| compound | thermal conductivity [W/(m K)], measured |
|---|---|
| HfC (2366 K) | 22 |
| UO2 (O/U 2.00, 1.1% porosity, 1070 K) | 4 |
| BeO (978 K) | 38 |
| TiO2 (tetragonal, along c, 250 K) | 12 |